By experiment, one obtains for CsCdInTe3 (monoclinic) a unit cell of a = 12.523 Å, b = 12.517 Å, c = 24.441 Å.

Measurements on Bi2O3 (α) yield a unit cell of a = 5.844 Å, b = 8.157 Å, c = 7.503 Å.

By experiment, one obtains for Cd(PO3)2 (low-temperature form) a unit cell of a = 9.607 Å, b = 13.7 Å, c = 7.037 Å.

By experiment, one obtains for Ba3ZnTa2O9 (ceramic, perovskite, sintered 1350 C, 120 h) a unit cell of a = 5.779 Å, c = 7.108 Å.

By experiment, one obtains for TiN (powder, slightly impure (1.9 wt% O, 0.5 wt% C); calibrated to Au a = 4.0704) a unit cell of a = 4.236 Å.

Measurements on MgAl2O4 (Fd-3m, spinel) yield a unit cell of a = 8.11 Å.

By experiment, one obtains for SrZrO3 (Pm-3m, cubic perovskite) a unit cell of a = 4.154 Å.

Measurements on GdNi4B (P6/mmm, 298 K) yield a unit cell of a = 5.012 Å.

By experiment, one obtains for RbH2PO4 (powder, ferroelectric orthorhombic, 77 K) a unit cell of a = 10.8 Å, b = 10.672 Å, c = 7.242 Å.

Measurements on ThO2 (Fm-3m, fluorite, 1215 K) yield a unit cell of a = 5.645 Å.

By experiment, one obtains for Ca2GaNbO6 (double perovskite) a unit cell of a = 5.501 Å, b = 7.709 Å, c = 5.414 Å.

By experiment, one obtains for Sr2GaMnO5 (brownmillerite, Icmm setting) a unit cell of a = 5.503 Å, b = 16.234 Å, c = 5.372 Å.

By experiment, one obtains for H2O (P63/mmc, ice Ih) a unit cell of a = 4.518 Å, c = 7.356 Å.

By experiment, one obtains for ThP2O7 (Pa-3, powder, α, cubic) a unit cell of a = 8.721 Å.

By experiment, one obtains for (NH4)2BaFe(NO2)6 (J2_1 or related structure) a unit cell of a = 10.5 Å.

Measurements on Fe3N (P312, ε) yield a unit cell of a = 4.668 Å, c = 4.362 Å.

By experiment, one obtains for Mg (hexagonal, 298 K) a unit cell of a = 3.209 Å, c = 5.211 Å.

Measurements on Sr(NH2)2 (I41/amd) yield a unit cell of a = 5.451 Å, c = 10.91 Å.

By experiment, one obtains for C (P63/mmc, graphite) a unit cell of a = 2.456 Å, c = 6.694 Å.

By experiment, one obtains for Fe14BNd2H4.9 (tetragonal) a unit cell of a = 8.984 Å, c = 12.365 Å.

Measurements on GaP (F-43m, zinc blende) yield a unit cell of a = 5.5 Å.

Measurements on Eu0.15Co4Sb12 (Im-3, polycrystal, skutterudite) yield a unit cell of a = 9.053 Å.

Measurements on Mg2(H2O)(BP3O9(OH)4) (orthorhombic) yield a unit cell of a = 7.094 Å, b = 8.597 Å, c = 16.351 Å.

Measurements on TbVB4 (YCrB4 type, 298 K) yield a unit cell of a = 5.97 Å, b = 11.6 Å, c = 3.475 Å.

Measurements on Mn (I-43m, α) yield a unit cell of a = 8.9 Å.

By experiment, one obtains for HgBr2 a unit cell of a = 4.633 Å, b = 6.812 Å, c = 12.47 Å.

Measurements on Ag3Hg (luanheite) yield a unit cell of a = 6.61 Å, c = 10.98 Å.

By experiment, one obtains for ThCu3Mn2Fe2O12 (Im-3, CaCu3Mn4O12 type) a unit cell of a = 7.403 Å.

Measurements on (Na1.46La8.55)(SiO4)6(F0.9O0.11) (apatite, monoclinic, unique axis c) yield a unit cell of a = 9.678 Å, b = 9.682 Å, c = 7.136 Å.

By experiment, one obtains for SrPbO3 (orthorhombic perovskite type) a unit cell of a = 5.864 Å, b = 5.949 Å, c = 8.336 Å.

Measurements on Cu2GeSe3 (tetragonal) yield a unit cell of c = 5.474 Å.

Measurements on Ho2RuB6 (powder, Y2ReB6 type) yield a unit cell of a = 9.108 Å, b = 11.467 Å, c = 3.641 Å.